compound	linear thermal expansion coefficient (lab-measured) [10⁻⁶/K]
Ti (253 to 373 K)	9
TiO2 (P42/mnm, rutile, along c)	8.3
Na2CaTh(Si8O20) (cubic, 1173 K)	8.2
Ce (293 K)	5.2
Nb (800 K)	8.09
C (monolayer, graphene, graphene on SiO2 substrate, in the basal plane, 298 K)	-8
SiC (α)	5
Cu (engineering-grade copper, 293 to 573 K)	17.6
Si3N4 (ceramic, 1500 K)	4.5
CrO2 (P42/mnm, polycrystal, rutile, agglomerated blocks, 373 K)	-6
ZnO (P63mc, wurtzite, in the basal plane)	4
Cu3(CO3)2(OH)2 (azurite, in (010) plane, perpendicular to principal axis III, along principal axis I, 298 K)	20.81
Zr (P63/mmc, polycrystal, hcp, 293 K)	5.7
NpO2 (Fm-3m, fluorite, 298 to 1173 K)	10.99
AgI (P63mc, iodargyrite, along c, 298 K)	-3.12
Cu0.706Zn0.294 (polycrystal, rolled and annealed, 70/30 brass by weight, 293 to 573 K)	19.1
SiO2 (amorphous, fused silica optical fiber)	0.5
U (α, along a, 273 to 373 K)	21
SiO2 (amorphous, 273 to 373 K)	0.51
Y2O3 (Ia-3, bixbyite, 200 K)	6
Mn	23
Cr (bcc)	6
MoSi2	7.5
Mg2Al4Si5O18 (cordierite, in the basal plane)	2.9